formula	bulk modulus (measured) [GPa]
Cr2O3 (R-3c, eskolaite, corundum type, pressure derivative fixed at 4, 300 K)	238
Au (polycrystal, annealed, commercial purity)	171